Q: What unit cell has been measured for Yb4Fe5O13 (P63/mmc, (4,1)-type)?
A: a = 3.503 Å, c = 53.03 Å.

Q: What unit cell has been measured for SrCeO3 (GdFeO3-type orthorhombic perovskite, 298 K)?
A: a = 6.009 Å, b = 6.148 Å, c = 8.583 Å.

Q: What unit cell has been measured for In2O3 (rhombohedral)?
A: a = 5.478 Å, c = 14.51 Å.

Q: What unit cell has been measured for CaB6 (Pm-3m)?
A: a = 4.151 Å.

Task: give the experimental result for BaZnSb2 (I4/mmm, SrZnBi2 type).
Answer: unit cell a = 4.584 Å, c = 23.05 Å

Task: give the experimental result for NdBr3 (PuBr3 type).
Answer: unit cell a = 4.115 Å, b = 12.659 Å, c = 9.158 Å

Q: What unit cell has been measured for AlSb (300 K)?
A: a = 6.13 Å.

Q: What unit cell has been measured for Zr5Si4?
A: a = 7.122 Å, c = 13 Å.

Q: What unit cell has been measured for AgCl (Fm-3m, cubic)?
A: a = 5.55 Å.

Task: give the experimental result for GeSe0.7Te0.3 (cubic, 755 K).
Answer: unit cell a = 5.83 Å

Q: What unit cell has been measured for Ca4Al6O12(SO4) (tetragonal)?
A: a = 9.17 Å, c = 9.15 Å.

Task: give the experimental result for Al2S3 (γ-Al2O3 type).
Answer: unit cell a = 9.93 Å

Task: give the experimental result for KPtCl3(NH3)(H2O).
Answer: unit cell a = 4.572 Å, b = 21.025 Å, c = 8.125 Å

Task: give the experimental result for YBa1.8Eu0.2Cu3O7 (nominal composition).
Answer: unit cell a = 3.831 Å, b = 3.882 Å, c = 11.645 Å

Q: What unit cell has been measured for Na7Ca0.9(CO3)1.4(H2O)2.1Si6Al6O24 (P63, cancrinite)?
A: a = 12.635 Å, c = 5.115 Å.

Task: give the experimental result for Ni3Sn4.
Answer: unit cell a = 12.214 Å, b = 4.06 Å, c = 5.219 Å